{"formula": "Pr (P63/mmc, α, double close-packed hexagonal, 300 K)", "source": "lab-measured", "bulk modulus [GPa]": 28.9}
{"formula": "V (Im-3m, bcc)", "source": "lab-measured", "bulk modulus [GPa]": 160}